Measured properties

As measured, Pt (residual resistivity subtracted, 150 K) is found to have a resistivity of 4.8 μΩ cm.

As measured, Ru (conductivity, rounded to integer) is found to have a resistivity of 7.14 μΩ cm.

As measured, Ta (bcc) is found to have a resistivity of 13.2 μΩ cm.

Be (polycrystal, 500 K) was studied experimentally, and its resistivity equals 9.9 μΩ cm.

As measured, Cu (around room temperature) is found to have a resistivity of 1.55 μΩ cm.

Al (873 K) was studied experimentally, and its resistivity equals 10.4 μΩ cm.

FeAl3 (298 K) was studied experimentally, and its resistivity equals 141 μΩ cm.

As measured, Sn (commercially pure, 298 K) is found to have a resistivity of 11.1 μΩ cm.

Fe0.156Ni0.844 (273 K) was studied experimentally, and its resistivity equals 12.6 μΩ cm.

Be (printed as electrical conductivity, 273 K) was studied experimentally, and its resistivity equals 2.78 μΩ cm.

As measured, Cu0.7Zn0.3 (annealed, 80 K) is found to have a resistivity of 4.1 μΩ cm.

Ti2S (293 K) was studied experimentally, and its resistivity equals 300 μΩ cm.

As measured, W (1400 K) is found to have a resistivity of 37.2 μΩ cm.

Ag (conductivity, approximate, 293 K) was studied experimentally, and its resistivity equals 1.59 μΩ cm.

Cu (ETP copper, 293 K) was studied experimentally, and its resistivity equals 1.8 μΩ cm.

Pt0.798Ir0.202 was studied experimentally, and its resistivity equals 31 μΩ cm.

La (residual resistivity subtracted, 200 K) was studied experimentally, and its resistivity equals 61 μΩ cm.

As measured, Sb (α, 293 K) is found to have a resistivity of 41.8 μΩ cm.

Mg (conductivity, rounded to one figure) was studied experimentally, and its resistivity equals 5 μΩ cm.

As measured, Re (1173 K) is found to have a resistivity of 72.5 μΩ cm.

As measured, Cu (conductivity, pure material, 273 K) is found to have a resistivity of 1.54 μΩ cm.

Ni0.76Al0.24 (Pm-3m, L1_2, smoothed values, 1000 K) was studied experimentally, and its resistivity equals 84.24 μΩ cm.

Sm (total resistivity, including residual, 200 K) was studied experimentally, and its resistivity equals 76.4 μΩ cm.

ZrH1.66 (face-centred cubic, 673 K) was studied experimentally, and its resistivity equals 105 μΩ cm.

Cu (labelled hard-drawn, 293 K) was studied experimentally, and its resistivity equals 1.724 μΩ cm.

Np (295 K) was studied experimentally, and its resistivity equals 118.2 μΩ cm.

As measured, Al (293 K) is found to have a resistivity of 2.92 μΩ cm.

Pd (fcc, 273 K) was studied experimentally, and its resistivity equals 9.77 μΩ cm.

Ag (473 K) was studied experimentally, and its resistivity equals 2.8 μΩ cm.

As measured, Ni (polycrystal, 99.9% Ni, annealed) is found to have a resistivity of 6.1 μΩ cm.

As measured, Nb (873 K) is found to have a resistivity of 38.96 μΩ cm.

As measured, Pu (alpha, 298 K) is found to have a resistivity of 150 μΩ cm.